Task: give the experimental result for (XeF2)(XeF4).
Answer: monoclinic angle β 92.67 °

Task: give the experimental result for CaAl2Si2O8(H2O)4 (gismondite).
Answer: monoclinic angle β 92.41 °

Task: give the experimental result for CuBr2 (CuBr2 type, monoclinic).
Answer: monoclinic angle β 121.25 °

Q: What monoclinic angle β has been measured for TlPbAs2SbS6 (jentschite, monoclinic)?
A: 107.68 °.

Task: give the experimental result for Zn3(BO3)2.
Answer: monoclinic angle β 97.53 °

Task: give the experimental result for MgAl2.84Fe0.16O(OH)(SiO4)2 (yoderite, subcell; true supercell is a x 6b x 2c).
Answer: monoclinic angle β 104.9 °

Task: give the experimental result for La0.85Eu0.05Sm0.1(BO2)3 (powder, α, monoclinic).
Answer: monoclinic angle β 93.527 °

Q: What monoclinic angle β has been measured for Cu2O(SO4) (dolerophanite)?
A: 108.4 °.

Task: give the experimental result for Na1.44Co(Fe(CN)6)0.76 (monoclinic, contains 7 wt% water).
Answer: monoclinic angle β 91.27 °

Task: give the experimental result for NaAl(H2O)6(SO4)2 (tamarugite).
Answer: monoclinic angle β 95.2 °

Task: give the experimental result for Fe7S8 (pyrrhotite, monoclinic, smaller monoclinic cell, C2/c).
Answer: monoclinic angle β 62 °

Q: What monoclinic angle β has been measured for CaAl2Si4O12(H2O)3.5 (leonhardite, monoclinic, C-centred cell)?
A: 112 °.

Task: give the experimental result for NbSe3 (monoclinic).
Answer: monoclinic angle β 109.47 °

Task: give the experimental result for CaBeAsO4(OH) (bergslagite).
Answer: monoclinic angle β 90.2 °

Task: give the experimental result for RbB2P2O8(OH) (monoclinic).
Answer: monoclinic angle β 97.28 °

Task: give the experimental result for MnCl2(H2O)4 (monoclinic, 298 K).
Answer: monoclinic angle β 99.74 °